Band-gap energy
- LaRu₂: 0 eV
- La₂CaB₁₀O₁₉: 8.3 eV
- K₂La₂Ti₃O₁₀: 3.6 eV
- KLaGeS₄: 3.4 eV